Reported measurements

formula	Vickers hardness (experimental) [GPa]
CrB2	22.05
SiO2 (amorphous, silica glass rapidly cooled from 1050 C, independent of load, 298 K)	9.3
Si3N4 (Fd-3m, c (cubic))	35.31
VC0.84 (ordered V6C5 domains 0.3 um, cooled at 225 K/s)	25
Y2O3 (ceramic, cubic, hot isostatically pressed)	8.4
WC (polycrystal, nanocrystalline, binder-free)	23
Co75B25 (amorphous, 293 K)	11.3
Al2O3 (ceramic, HV10, grain size 0.56 um, ground surface)	22.08
WC	22.1
TiN (ceramic, load 0.5 N, nanocrystalline, sintered 1400 C at 4 GPa, 1-3% porosity, 293 K)	27.8
Mg3Si4O10(OH)2 (talc, polished section, 10 um indent diagonal)	0.02
YBa2Cu3O7 (oxygen content 7-x, 293 K)	5.2
(Na2O)0.10(B2O3)0.90 (amorphous, annealed glass, batch composition, load 245 mN, 293 K)	2.99
CuAl (η, load-independent hardness, corrected for indentation size effect)	6.18
BN (ceramic, α (hexagonal))	0.1
Zr (298 K)	0.97
Al2O3 (298 K)	24
MgAl2O4 (Fd-3m, ceramic, spinel, spark plasma sintered at 1300 C)	15.6
(Cr0.2Mo0.2Ni0.2Ta0.2W0.2)B (ceramic, WB type, at 0.49 N load)	48.51
Ir (99.93% pure, vacuum annealed 1.5 h at 2273 K, 873 K)	1.27
Cr23C6 (cubic)	18
(Na2O)0.30(B2O3)0.70 (amorphous, annealed glass, batch composition, load 245 mN, 293 K)	4.44
Ta (bcc, Meyer hardness, 1.08 HV, load about 2 N)	0.972
NbB2 (P6/mmm, ε, AlB2 type)	30.7